Measured properties

composition, source, elastic constant C11 [GPa]
AgBr (293 K), measured, 56.3
"KAlSi3O8 (microcline, 298 K)", measured, 66.4
LiNbO3 (constant electric field), measured, 201.56
Ti0.47V0.53 (β (bcc)), measured, 167.6
"Nb (Im-3m, bcc, 298 K)", measured, 240.2
"ReO3 (Pm-3m, ReO3 type, 303 K)", measured, 570
"Ni (cubic, zero magnetic field, 298 K)", measured, 247
"Be3Al2Si6O18 (P6/mcc, beryl, sample II, 298 K)", measured, 287.3
"ZnS (F-43m, sphalerite, 298 K)", measured, 100
"InSb (F-43m, zincblende)", measured, 66
"Na0.91Ca0.09Al1.09Si2.91O8 (plagioclase, twinned natural crystal, treated as monoclinic)", measured, 74.9
Mg, measured, 63.48
"SiC (α, hexagonal)", measured, 502
RbI (240 K), measured, 26.99
"LiH (Fm-3m, NaCl type, 7Li isotope, 298 K)", measured, 67.5
NaCl (293 K), measured, 49.1
"Ag (Fm-3m, fcc, adiabatic, 298 K)", measured, 122.2
"KMg3AlSi3O10(OH)2 (phlogopite, natural crystal, monoclinic treated as hexagonal, 298 K)", measured, 178
TlAl(SO4)2(H2O)12 (alum), measured, 25.4
"Mg2GeO4 (olivine, 298 K)", measured, 312
"SnF2 (monoclinic, Cartesian axes 1 along a, 2 along b, 293 K)", measured, 47.89
"Pd (cubic, adiabatic, 298 K)", measured, 227
"Sn (white tin, tetragonal, 288 K)", measured, 75.29
"DyAs0.15V0.85O4 (I41/amd, zircon, softened minimum at Jahn-Teller transition, 37.5 MHz, 7.9 K)", measured, 157